Experiment gives SiO2 (quartz, normal conditions, along a) a thermal conductivity of 5.96 W/(m K).